{"formula": "Ce1.5Dy0.5PbSi2S8 (trigonal)", "source": "measured", "unit cell": "a = 8.963 Å, c = 26.598 Å"}
{"formula": "NaAlSi2O6(H2O) (I41/acd, analcime, tetragonal I41/acd, tetragonal variant with c > a)", "source": "measured", "unit cell": "a = 13.72 Å, c = 13.73 Å"}
{"formula": "TmFeO3", "source": "measured", "unit cell": "a = 5.251 Å, b = 5.576 Å, c = 7.584 Å"}
{"formula": "Sr2GdSbO6 (tetragonal)", "source": "measured", "unit cell": "a = 8.295 Å, c = 8.28 Å"}
{"formula": "Fe(OH)2 (hP3)", "source": "measured", "unit cell": "a = 3.26 Å"}
{"formula": "Po (Pm-3m, simple cubic, 298 K)", "source": "measured", "unit cell": "a = 3.37 Å"}
{"formula": "NaEr(WO4)2 (I41/a, scheelite)", "source": "measured", "unit cell": "a = 5.196 Å"}
{"formula": "Cs2Sn2O3 (orthorhombic)", "source": "measured", "unit cell": "a = 13.708 Å, b = 6.098 Å, c = 8.921 Å"}